Experiments find that Ta (Im-3m, bcc) has a melting point of 3270 K.